Laboratory data

When CoYbB5O10 (monoclinic) is measured, the unit cell is a = 8.529 Å, b = 7.607 Å, c = 9.416 Å.

Researchers measured Li0.42Zn0.27Ti0.11Mn0.1Fe2.1O4 (Fd-3m, ceramic, spinel, sintered at 900 C, no glass added) and found that its unit cell is a = 8.349 Å.